Measured properties

SiO2 (β-tridymite) by measurement -> unit cell a = 5.04 Å, c = 8.227 Å
LuH2 (Fm-3m, fluorite type) by measurement -> unit cell a = 5.033 Å
AlFe24O6(PO4)17(OH)12(H2O)75 (cacoxenite, hexagonal) by measurement -> unit cell c = 10.55 Å
Cs0.8K0.2Cl (Pm-3m, CsCl type, 298 K) by measurement -> unit cell a = 4.04 Å
NaFe3(SO4)2(OH)6 (R-3m, natrojarosite, synthetic, 200 C sample) by measurement -> unit cell a = 7.316 Å, c = 16.59 Å
Ba(In0.5Ta0.5)O3 ((NH4)3FeF6 type ordered perovskite) by measurement -> unit cell a = 8.28 Å
SiO2 (high-tridymite, high-temperature hexagonal form) by measurement -> unit cell a = 5.046 Å, c = 8.256 Å
Ca2Al0.55Fe1.45O5 (ferrite, Ibm2) by measurement -> unit cell a = 5.591 Å, b = 14.613 Å, c = 5.381 Å
Mg3Si2O5(OH)4 (P31m, lizardite 1T) by measurement -> unit cell a = 5.31 Å, c = 7.31 Å
K0.27MnO2(H2O)0.54 (R-3m, δ-MnO2 group, rhombohedral) by measurement -> unit cell a = 2.849 Å, c = 21.536 Å
FeSb (P63/mmc, NiAs type) by measurement -> unit cell a = 4.06 Å, c = 5.13 Å
ZrO2 (monoclinic (baddeleyite), 298 K) by measurement -> unit cell c = 5.341 Å